Experimental results

formula, source, Debye temperature [K]
Ta (calorimetric), experimental, 231
AgBr (Fm-3m), experimental, 120
"Al63Cu25Fe12 (icosahedral quasicrystal, elastic)", experimental, 495
"Ag (fitted near half the Debye temperature, calorimetric)", experimental, 220
Tl (hexagonal), experimental, 100
"Se (monoclinic, low-temperature limit, calorimetric)", experimental, 128
Al (fcc), experimental, 428
"Mg (elastic, 0 K)", experimental, 387
"Pa (limit T to 0 K, calorimetric)", experimental, 185
"SrMoO4 (I41/a, scheelite, elastic)", experimental, 252
C8K (calorimetric), experimental, 393.5
"SiO2 (quartz, low-temperature limit)", experimental, 560
"NaClO3 (cubic, Hill average of room-temperature constants, elastic, 298 K)", experimental, 319.7
"Fe (Im-3m, bcc, low-temperature limit, calorimetric, 0 K)", experimental, 479
"ThOSe (P4/nmm, PbFCl type, extrapolated to 0 K, calorimetric)", experimental, 368
GeO2 (tetragonal), experimental, 870
"Pd (fit where heat capacity is half the Dulong-Petit value, calorimetric)", experimental, 275
"Ba8In16Ge30 (type-I clathrate, resistivity)", experimental, 300
"La (at T about half the Debye temperature, calorimetric)", experimental, 130
"Ge (low-temperature limit, near 0 K, calorimetric)", experimental, 370
"Sc (Debye fit near T/theta = 0.3, calorimetric)", experimental, 360
"B (R-3m, beta-rhombohedral)", experimental, 1219
"Ca3Al2(SiO4)3 (grossular garnet, 600 K)", experimental, 811
"Si (Fd-3m, diamond, from room-temperature Debye-Waller B-factor, diffraction)", experimental, 530
"PbS (Fm-3m, cubic NaCl, 3-D Debye fit to heat capacity, 50 K to room temperature, calorimetric)", experimental, 225
"Ba8Zn8Ge38 (clathrate, slow cooled, diffraction)", experimental, 279
"Mg (Debye fit where cv is half the Dulong-Petit value, calorimetric)", experimental, 318
"AgGaTe2 (I-42d, chalcopyrite)", experimental, 212
"Si (Debye fit near T = 0.3 theta, calorimetric)", experimental, 630
"Cu (Fm-3m, fcc)", experimental, 344
"Zn (from specific heat between half and 1.5 times theta, calorimetric)", experimental, 240
"MgAl2O4 (Fd-3m, spinel, natural, ordered, elastic, 577 K)", experimental, 850